Measured properties

When Si3N4 (ceramic, commercial ceramic FCT FSN 10) is measured, the linear thermal expansion coefficient is 3.2 10⁻⁶/K.
When Y2Mo3O12 (powder, along b) is measured, the linear thermal expansion coefficient is -6.293 10⁻⁶/K.
When SiO2 (high quartz (β), mean linear coefficient, alpha_1000) is measured, the linear thermal expansion coefficient is 0 10⁻⁶/K.
Researchers measured Ti (purity above 99%, 296 K) and found that its linear thermal expansion coefficient is 8.4 10⁻⁶/K.
When Be (P63/mmc, polycrystal, α, hcp, mean for random texture, 298 K) is measured, the linear thermal expansion coefficient is 11 10⁻⁶/K.
Researchers measured Sn (I41/amd, β, average; strongly anisotropic, 15 to 30, 298 to 333 K) and found that its linear thermal expansion coefficient is 23 10⁻⁶/K.